Reported measurements

| formula | Néel temperature [K], lab-measured |
|---|---|
| HoAlGa (P6/mmm, AlB2 type, upper of two listed transitions) | 30 |
| Ho0.4Y0.6Rh2Si2 (upper transition TN1, c-axis moment component) | 13.6 |
| CrSBr (Pmmn, exfoliated bilayer, not bulk; from kink in PL peak) | 150 |
| NiO (fcc) | 520 |
| Cr (incommensurate spin-density wave) | 312 |
| Nd (cubic sites) | 8.2 |
| NiO (Fm-3m, rock-salt) | 515 |
| GdNiC2 (approximate, magnetization anomaly in field along c) | 20 |
| Er3Ga5O12 | 0.8 |
| ErSb (Fm-3m, first-order transition) | 3.5 |
| FeS (NiAs type) | 600 |
| MnV2O4 | 52 |
| CeCu2Ge2 | 4 |
| NiCO3 | 30 |
| MnVO3 (ilmenite type, triclinic (I)) | 70 |
| BiCrO3 (with weak ferromagnetism) | 114 |